{"formula": "AgCl (Fm-3m, NaCl type, 298 K)", "source": "experimental", "unit cell": "a = 5.546 Å"}
{"formula": "CaBePO4F (herderite)", "source": "experimental", "unit cell": "c = 4.8 Å"}
{"formula": "NbS2Br2 (triclinic)", "source": "experimental", "unit cell": "a = 6.589 Å, b = 7.254 Å, c = 6.528 Å"}
{"formula": "Tl0.5NbS2 (powder, possible hexagonal cell)", "source": "experimental", "unit cell": "a = 3.35 Å, c = 16.08 Å"}
{"formula": "MnPt (P4/mmm, β', CuAu I type (L1_0))", "source": "experimental", "unit cell": "c = 3.66 Å"}
{"formula": "SiAs (GaTe type, monoclinic)", "source": "experimental", "unit cell": "c = 9.529 Å"}
{"formula": "Pa (tetragonal)", "source": "experimental", "unit cell": "c = 3.236 Å"}
{"formula": "ZnTa2O6 (niobite (columbite) type)", "source": "experimental", "unit cell": "a = 14.08 Å, b = 5.68 Å, c = 5.06 Å"}
{"formula": "Ba14AlSb11 (tetragonal, 130 K)", "source": "experimental", "unit cell": "a = 18.293 Å, c = 24.222 Å"}
{"formula": "Pd3P0.8 (deuterium-free host)", "source": "experimental", "unit cell": "a = 5.702 Å, b = 7.537 Å, c = 5.119 Å"}
{"formula": "Cu9Ga4 (P-43m, D8_3)", "source": "experimental", "unit cell": "a = 8.729 Å"}
{"formula": "Na4Hf(SO4)4(H2O)2", "source": "experimental", "unit cell": "a = 8.786 Å, b = 9.907 Å, c = 17.73 Å"}
{"formula": "WS2 (P63/mmc, 2H)", "source": "experimental", "unit cell": "a = 3.153 Å, c = 12.323 Å"}
{"formula": "SiC (F-43m, β zincblende, high-purity)", "source": "experimental", "unit cell": "a = 4.359 Å"}
{"formula": "LaTe3 (tetragonal)", "source": "experimental", "unit cell": "a = 4.38 Å, c = 26.1 Å"}
{"formula": "Fe7W6 (R-3m, μ)", "source": "experimental", "unit cell": "c = 25.84 Å"}